compound	refractive index (measured)
H2O (at 2600 nm, ice, 180 K)	1.16
CaCO3 (R-3c, at 2324 nm, calcite, along c)	1.474
ZnS (at 10600 nm, grade ZnS(s))	2.2
Na2Fe5Si8O22(OH)2 (C2/m, at 589 nm, riebeckite, greatest principal value)	1.719
SiO2 (at 1946 nm, quartz, in the basal plane)	1.5218
SrSiO3 (at 589 nm, middle principal value)	1.599
Na2K4(SO4)3 (at 589 nm, along c)	1.4965
LiH2PO3 (at 1064 nm, least principal value)	1.526
LiAlSi2O6 (at 589 nm, spodumene, greatest principal value)	1.671
Al2O3 (film, approximate, passivation film)	1.64
PbS (at 79.48 nm)	0.651
Pd2Si (at 193.7 nm, hexagonal, along c)	1.368
CaAl(OH)2(PO4)(H2O) (at 589 nm, foggite, least principal value)	1.61
Fe5(SO4)6(OH)2(H2O)20 (P-1, at 589 nm, copiapite, greatest principal value)	1.577
KNCS (at 589 nm)	1.66
NaNO3 (at 589 nm, soda niter, in the basal plane)	1.587
LiAlSi2O6 (at 589 nm, spodumene, greatest principal value)	1.68
Pt(NH3)2Cl4 (isomer with NH3 trans to Cl, middle principal value)	1.87
TiO2 (I41/amd, anatase, mean index)	2.55
SiO2 (amorphous, film, at 600 nm, 321.5 nm film grown on Si, Sellmeier fit)	1.472
SrS2O6(H2O)4 (trigonal 32, in the basal plane)	1.532
Mg3Al2Si3O12 (at 589 nm, pyrope)	1.705
SbSBr (at 570 nm, along a)	2.64
NaMnPO4 (at 589 nm, least principal value)	1.671
K2S5O6(H2O)1.5 (Pbcn, at 589 nm, orthorhombic, middle principal value)	1.63
Au (at 1000 nm)	0.194
Si2N2O (at 589 nm, sinoite, greatest principal value)	1.85
YVO4 (I41/amd, at 1300 nm, zircon type, in the basal plane)	1.95
Mn9(OH)9(H2O)2(AsO3)(AsO4)2 (Pnma, at 589 nm, synadelphite, least principal value)	1.75
TlBr (Pm-3m, at 650 nm, CsCl type)	2.384
Be2SiO4 (at 589 nm, phenacite, single listed index)	1.65
NH4Al(SO4)2(H2O)12 (at 589 nm, tschernigite, cubic)	1.459